Reported measurements

[measured] Zn (IPTS-68 scale, freezing point at 1 atm): melting point = 692.73 K
[measured] ThOSe (tetragonal): melting point = 2473 K
[measured] S (P2/c, γ (monoclinic S8)): melting point = 380 K
[measured] Ag2GeTe3 (melting or peritectic decomposition): melting point = 603 K
[measured] Mo9O26 (mP70, incongruent, peritectic to lower oxide and liquid): melting point = 1053 K
[measured] CsBr: melting point = 909.2 K
[measured] AlCl3 (triple point, 1625 mm Hg): melting point = 465 K
[measured] Co2P2O7: melting point = 1513 K
[measured] La: melting point = 1195 K
[measured] LiF (Fm-3m, rocksalt): melting point = 1121 K
[measured] K2Ti6O13 (fibrous crystals): melting point = 1644 K
[measured] Pr (β (bcc)): melting point = 1205 K
[measured] TaN (cubic): melting point = 3360 K
[measured] CaAl2Si2O8 (triclinic): melting point = 1820 K
[measured] HfCl4: melting point = 705 K
[measured] Lu: melting point = 1928 K